- GaAs (film, approximate, high-purity n-type LPE layer, carriers below 1e14 cm-3, Hall, 298 K): electron mobility (experimental) 8000 cm²/(V s)
- GaAs (1.7e+07 carriers per cm³, undoped semi-insulating, LEC-grown in BN crucible): electron mobility (experimental) 4170 cm²/(V s)
- Ge (Fd-3m, diamond, near-intrinsic, drift, 300 K): electron mobility (experimental) 3800 cm²/(V s)
- Ba8Al15Si31 (type I clathrate, 298 K): electron mobility (experimental) 7.4 cm²/(V s)
- Si (lightly doped, 300 K): electron mobility (experimental) 1350 cm²/(V s)
- SiC (P63mc, 4e+16 carriers per cm³, 6H, n-type, sublimation grown, Hall): electron mobility (experimental) 500 cm²/(V s)
- CdS (n-type): electron mobility (experimental) 440 cm²/(V s)
- GaAs (semi-insulating, O-doped, Hall, 296 K): electron mobility (experimental) 4200 cm²/(V s)
- KNbO3 (band mobility, Fe-doped): electron mobility (experimental) 0.5 cm²/(V s)
- C (Fd-3m, diamond, 293 K): electron mobility (experimental) 1700 cm²/(V s)
- Sb2Se3 (orthorhombic, approximate, p-type material): electron mobility (experimental) 15 cm²/(V s)
- In2O3 (film, 4e+19 carriers per cm³, magnetron sputtered, oxygen-deficient n-type): electron mobility (experimental) 19 cm²/(V s)
- GaAs (film, 1e+15 carriers per cm³, n-type epitaxial, sample 177G, 300 K): electron mobility (experimental) 6850 cm²/(V s)
- Ge (intrinsic, unstrained bulk): electron mobility (experimental) 3900 cm²/(V s)
- CuInS2 (3e+16 carriers per cm³, n-type, annealed under minimum S or Se pressure): electron mobility (experimental) 200 cm²/(V s)
- ZnSe (film, 1.7e+16 carriers per cm³, undoped n-type, MBE-grown at 280 C on (100) GaAs, 298 K): electron mobility (experimental) 550 cm²/(V s)
- GaAs (F-43m, zinc blende, Hall, 300 K): electron mobility (experimental) 8900 cm²/(V s)
- ZnO (film, 7.9e+20 carriers per cm³, Al-doped, sputtered at 200 C, annealed 400 C, Hall): electron mobility (experimental) 2.1 cm²/(V s)
- InSb (bulk, 300 K): electron mobility (experimental) 75000 cm²/(V s)
- SiO2 (amorphous, film, approximate value, drift, 298 K): electron mobility (experimental) 20 cm²/(V s)
- Ga0.92Al0.08As (film, 1.3e+18 carriers per cm³, n-type, S-doped, as grown, Hall, 300 K): electron mobility (experimental) 480 cm²/(V s)
- InP (film, 2e+14 carriers per cm³, n-type, undoped epitaxial layer, highest value, Hall, 77 K): electron mobility (experimental) 147000 cm²/(V s)
- GaN (293 K): electron mobility (experimental) 1350 cm²/(V s)
- InSb (F-43m, zincblende, guide value for pure material, 298 K): electron mobility (experimental) 76000 cm²/(V s)
- Si (1e+17 carriers per cm³, n-type, donor-doped 1e17 cm-3, read from graph, drift, 300 K): electron mobility (experimental) 800 cm²/(V s)
- SiC (R3m, 15R, in the basal plane, 300 K): electron mobility (experimental) 500 cm²/(V s)
- Ga0.47In0.53As (film, liquid-phase epitaxy, 300 K): electron mobility (experimental) 13800 cm²/(V s)
- GaAs (film, 1.9e+17 carriers per cm³, n-type, Si-doped epitaxial layer, 77 K): electron mobility (experimental) 4210 cm²/(V s)
- SiC (P63mc, 6H, low doping, in the basal plane, 298 K): electron mobility (experimental) 450 cm²/(V s)
- Fe0.9975Ir0.0025Si2 (Cmce, polycrystal, 5.3e+19 carriers per cm³, β, n-type, sintered, about 95% dense, Hall, 300 K): electron mobility (experimental) 0.14 cm²/(V s)
- GaAs (film, 2e+14 carriers per cm³, approximate value, n-type epitaxial layer, 12 um thick, compensated, 300 K): electron mobility (experimental) 8000 cm²/(V s)
- AlAs (F-43m, zincblende, 300 K): electron mobility (experimental) 280 cm²/(V s)